Reported measurements

In the laboratory, Sn (white (beta)) shows a Grüneisen parameter of 2.27.
In the laboratory, Mn2SiO4 (700 K) shows a Grüneisen parameter of 1.06.
In the laboratory, Cu (low-temperature limit, lattice part) shows a Grüneisen parameter of 1.7.
In the laboratory, Cu (298 K) shows a Grüneisen parameter of 1.92.
In the laboratory, Cu shows a Grüneisen parameter of 2.02.
In the laboratory, Fe (from cV/beta extrapolated to 0 K) shows a Grüneisen parameter of 1.7.
In the laboratory, Ag (Fm-3m, fcc) shows a Grüneisen parameter of 2.4.
According to lab measurements, Ag has a Grüneisen parameter of 2.38.